Experimental results

GeO2 (amorphous) by measurement -> density 3.638 g/cm³
Pb2(UO2)3(AsO4)2(OH)4(H2O)3 (huegelite) by measurement -> density 5.8 g/cm³
Fe3O4 (magnetite, mean value for mineral) by measurement -> density 5.17 g/cm³
Ca3Cr2(SiO4)3 (Ia-3d, garnet, specific gravity) by measurement -> density 3.8 g/cm³
Mn7Si7O21 (P-1, pyroxmangite) by measurement -> density 3.749 g/cm³
ZnFe2O4 (Fd-3m, normal spinel, 298 K) by measurement -> density 5.33 g/cm³
Li0.01Ca0.98Al0.6Ce0.01Si1.3N3 (orthorhombic, calculated from lattice parameters) by measurement -> density 3.216 g/cm³
ZrSi2 (Cmcm, C49) by measurement -> density 4.878 g/cm³
LiAl5Si3O10(OH)8 (cookeite) by measurement -> density 2.67 g/cm³
Pb6Sb14S27 (zinkenite) by measurement -> density 5.3 g/cm³
C (diamond, type I, 298 K) by measurement -> density 3.51 g/cm³
K3Co(CN)6 (monoclinic, 298 K) by measurement -> density 1.878 g/cm³